## KCl (for K-Cl)
Experimental results
bond length: 3.12 Å

## Nb3Cl5O2 (Pnnm, Nb2-Cl4, for Nb-Cl, 295 K)
Experimental results
bond length: 2.527 Å

## Ca2GeO4 (Pnma, olivine type, T-O(1) bond, shortest in tetrahedron, for Ge-O)
Experimental results
bond length: 1.741 Å

## PdCl2 (orthorhombic, infinite-chain form, for Pd-Cl)
Experimental results
bond length: 2.31 Å

## MgSiO3 (perovskite, mean over the six bonds of the octahedral site, for Si-O)
Experimental results
bond length: 1.793 Å

## BaMnF4 (Cmc21, orthorhombic, mean of the MnF6 octahedron, for Mn-F, 298 K)
Experimental results
bond length: 2.098 Å

## VS (P63/mmc, NiAs type, for V-S)
Experimental results
bond length: 2.41 Å

## CoCl2(H2O)6 (C2/m, for Co-Cl)
Experimental results
bond length: 2.445 Å

## Fe (Im-3m, δ, bcc, for Fe-Fe, 1698 K)
Experimental results
bond length: 2.54 Å

## Sn (diamond structure, for Sn-Sn)
Experimental results
bond length: 2.8 Å

## Mg2SiO4 (β (modified spinel), average silicon-oxygen distance, for Si-O)
Experimental results
bond length: 1.651 Å

## K1.75Pt(CN)4(H2O)1.5 (spacing along Pt chain, for Pt-Pt)
Experimental results
bond length: 2.96 Å

## VO (Fm-3m, NaCl type, for V-O)
Experimental results
bond length: 2.04 Å

## Na3(CrMo6O24H6)(H2O)8 (P-1, shortest bond at Na(2) site, for Na-O)
Experimental results
bond length: 2.347 Å

## (NH4)3UO2F5 (Cm, monoclinic, for U-F)
Experimental results
bond length: 2.2 Å

## Fe3Al2Si3O12 (Ia-3d, garnet, X site, longer of two sets of four, for Fe-O)
Experimental results
bond length: 2.378 Å

## RbMnF4(H2O) (shortest equatorial Mn-F of distorted octahedra, for Mn-F, 1.5 K)
Experimental results
bond length: 1.828 Å

## NbO2 (tetragonal superstructure of rutile, short metal-metal separation in chain along c, for Nb-Nb)
Experimental results
bond length: 2.71 Å

## Ca2Al2SiO7 (P-421m, melilite, tetrahedral 2a site, for Al-O)
Experimental results
bond length: 1.785 Å

## TbSe (Fm-3m, NaCl type (B1), for Tb-Se)
Experimental results
bond length: 2.87 Å

## NaNO2 (Imm2, III, refinement without rotational motion, for Na-N, 423 K)
Experimental results
bond length: 2.655 Å

## K2Sr(PO3)4 (I-4, tetragonal, for Sr-O)
Experimental results
bond length: 2.56 Å

## Mn (I4/mmm, A6, for Mn-Mn)
Experimental results
bond length: 2.582 Å

## Sb (R-3m, A7, for Sb-Sb, 298 K)
Experimental results
bond length: 2.906 Å